As measured, Ba2SiSe4 (monoclinic) is found to have a monoclinic angle β of 109.2 °. La4Si9Al5O30N (polycrystal, W-phase, nominal mean composition of W-phase) was studied experimentally, and its monoclinic angle β equals 106 °. As measured, Ca1.54Mn1.46Fe(PO4)3 (alluaudite type) is found to have a monoclinic angle β of 115.67 °. PbSeO3 (molybdomenite) was studied experimentally, and its monoclinic angle β equals 106.55 °. As measured, BaAl(PO4)(OH)F (curetonite) is found to have a monoclinic angle β of 102.2 °. As measured, Na2GeSe3 (monoclinic, second modification) is found to have a monoclinic angle β of 113.69 °. Ba(VO2)(PO4) was studied experimentally, and its monoclinic angle β equals 90.9 °. MnF3 (monoclinic) was studied experimentally, and its monoclinic angle β equals 92.74 °.